V (for Ni, 1175 to 1948 K) by measurement -> activation energy of diffusion 266.24 kJ/mol
Pu (γ (orthorhombic), for Pu) by measurement -> activation energy of diffusion 118.4 kJ/mol
Ca5(PO4)3F (apatite, 3He, natural Durango apatite, proton-bombarded, for He) by measurement -> activation energy of diffusion 148 kJ/mol
Fe0.87Cr0.13 (polycrystal, for Cr, 1073 to 1673 K) by measurement -> activation energy of diffusion 231.9 kJ/mol
Mo0.02U0.98 (γ, chemical interdiffusion, for Mo) by measurement -> activation energy of diffusion 198.9 kJ/mol
Fe (Im-3m, bcc (α), local slope near 500 °C, non-Arrhenius, for C, 773 K) by measurement -> activation energy of diffusion 92 kJ/mol
Al2O3 (polycrystal, for S, 1273 to 1473 K) by measurement -> activation energy of diffusion 194 kJ/mol
BeO (for Be) by measurement -> activation energy of diffusion 151.14 kJ/mol
Mg (for Cd, in the basal plane, 733 to 898 K) by measurement -> activation energy of diffusion 132.7 kJ/mol
SiO2 (quartz, approximate value, for Li, along c) by measurement -> activation energy of diffusion 75 kJ/mol
KAlSi3O8 (K-feldspar, for Pb) by measurement -> activation energy of diffusion 309 kJ/mol
In (tetragonal, for In, along c, 312 to 417 K) by measurement -> activation energy of diffusion 78.5 kJ/mol
Ag (for In, 1043 to 1213 K) by measurement -> activation energy of diffusion 174.97 kJ/mol
Al0.520Fe0.480 (polycrystal, for Fe) by measurement -> activation energy of diffusion 276.3 kJ/mol
Al0.9557Mg0.0443 (polycrystal, for Zn, 688 to 848 K) by measurement -> activation energy of diffusion 118.6 kJ/mol
Ta (Im-3m, bcc, for H) by measurement -> activation energy of diffusion 14.5 kJ/mol
Cu (fcc, for Cu) by measurement -> activation energy of diffusion 197.1 kJ/mol
NiCr2O4 (polycrystal, for Cr, 1223 to 1673 K) by measurement -> activation energy of diffusion 303.1 kJ/mol
Co0.2Fe0.8 (fcc, interdiffusion, for Co-Fe, 1273 to 1673 K) by measurement -> activation energy of diffusion 215.2 kJ/mol
MgAl2O4 (for O, 1705 to 2013 K) by measurement -> activation energy of diffusion 438.9 kJ/mol
Cu2O (for In, 1053 to 1323 K) by measurement -> activation energy of diffusion 103.8 kJ/mol
SiO2 (β-quartz, listed as oxygen permeation, for O, 1143 to 1453 K) by measurement -> activation energy of diffusion 195 kJ/mol
Fe (α, for C) by measurement -> activation energy of diffusion 88 kJ/mol
Zr (β, for Cu, 1173 to 1290 K) by measurement -> activation energy of diffusion 155 kJ/mol
Ni (self-diffusion, for Ni) by measurement -> activation energy of diffusion 279 kJ/mol
Co (Fm-3m, fcc, for Co) by measurement -> activation energy of diffusion 284 kJ/mol
CoFe (polycrystal, α, for Co, 1068 to 1218 K) by measurement -> activation energy of diffusion 251.2 kJ/mol
Nd (polycrystal, α, for Fe) by measurement -> activation energy of diffusion 51.1 kJ/mol
Al (polycrystal, for Mo, 898 to 928 K) by measurement -> activation energy of diffusion 250 kJ/mol
Th (polycrystal, β, for Nb, 1643 to 1933 K) by measurement -> activation energy of diffusion 201.8 kJ/mol
Co0.433Ni0.567 (polycrystal, contains 0.1-0.2 Mg, for Co) by measurement -> activation energy of diffusion 262.1 kJ/mol
Al (for Cr, 859 to 923 K) by measurement -> activation energy of diffusion 253 kJ/mol